Reported measurements

LiFeSnO4 (P63mc, low-temperature hexagonal form, mean of six nearly equal distances, for Sn-O) was studied experimentally, and its bond length equals 2.03 Å.

As measured, Mg2SiO4 (Pnma, forsterite, Mg(1)-O(3) bond, for Mg-O, 298 K) is found to have a bond length of 2.131 Å.

C (amorphous, film, ta-C, tetrahedral amorphous carbon, sp3 fraction above 80%, for C-C) was studied experimentally, and its bond length equals 1.53 Å.

As measured, Dy2(Pt(CN)4)3(H2O)21 (Pt-Pt spacing along chain, for Pt-Pt) is found to have a bond length of 3.18 Å.

As measured, RbAg4I5 (6-coordinate Rb, for Rb-I) is found to have a bond length of 3.62 Å.

OsO4 (mean within the tetrahedral molecule in the molecular crystal, for Os-O) was studied experimentally, and its bond length equals 1.7 Å.

NdMn2Si2 (I4/mmm, powder, ThCr2Si2 type, for Mn-Si, 293 K) was studied experimentally, and its bond length equals 2.33 Å.

As measured, S (R-3, S6 (cyclohexasulfur), for S-S) is found to have a bond length of 2.068 Å.

As measured, CaSO4 (Cmcm, anhydrite, for S-O) is found to have a bond length of 1.474 Å.

SrCl2 (Fm-3m, fluorite, for Sr-Cl) was studied experimentally, and its bond length equals 3.021 Å.

As measured, Na6MnCl8 (Fm-3m, powder, Mg6MnO8 type, Na-Cl(2), for Na-Cl, 300 K) is found to have a bond length of 2.817 Å.

PdPS (Pbcn, PdPS type, shorter of two Pd-P bonds, for Pd-P) was studied experimentally, and its bond length equals 2.289 Å.